Experimental results

composition	magnetic order (measured)
ErMo6S8	antiferromagnetic
ErCr4Al8	antiferromagnetic
InMnO3 (hexagonal, canted)	antiferromagnetic
LuVO3 (Pnma, GdFeO3-type perovskite, G-type spin order of V)	antiferromagnetic
NiS2 (Pa-3, pyrite, weak ferromagnetism at low temperature)	antiferromagnetic
CrSBr (ferromagnetic layers coupled antiferromagnetically along stacking direction)	antiferromagnetic
CaFe2O4 (orthorhombic)	antiferromagnetic
RbCrF3	antiferromagnetic
LaTiO3 (GdFeO3 type)	antiferromagnetic
Cu0.6Co0.4Fe1.4Al0.6O4 (Fd-3m, polycrystal, spinel)	ferrimagnetic
CrAs (film, thin film grown on GaAs, structure assumed zincblende)	ferromagnetic
FeCl2 (metamagnetic, ferromagnetic in strong field)	antiferromagnetic
U2N2Se (hexagonal)	antiferromagnetic
Co2Ti (cubic Laves phase)	antiferromagnetic
FeSb2O4	antiferromagnetic
Fe2O3 (hematite, weak parasitic ferromagnetism from spin canting above the Morin transition)	antiferromagnetic
KMnF3	antiferromagnetic
Ba2Mn2Fe12O22 (Y-type hexagonal ferrite)	ferrimagnetic
Dy2O2Bi (I4/mmm, polycrystal, ThCr2Si2 type)	antiferromagnetic
NaFe4Sb12 (Im-3, filled skutterudite)	ferromagnetic
SrCoO2.5 (film, brownmillerite, epitaxial on (001) SrTiO3)	antiferromagnetic
Pr0.5Sr0.5MnO3 (A-type)	antiferromagnetic
Pb3Fe2WO9 (powder, cubic perovskite, with weak ferromagnetism from canting)	antiferromagnetic
Sm (at low temperature)	antiferromagnetic
La0.9Ca0.1MnO3 (below 35 kOe, possibly canted)	antiferromagnetic
EuTe (Fm-3m, NaCl type, propagation vector (1/2,1/2,1/2))	antiferromagnetic
LaFeAsO (stripe order)	antiferromagnetic
ZnFe2O4 (spinel)	antiferromagnetic
Er0.4Ho0.6Rh4B4	ferromagnetic
FeO (f.c.c.)	antiferromagnetic
U3Bi4	ferromagnetic
HoNi2B2C (c-axis modulated commensurate)	antiferromagnetic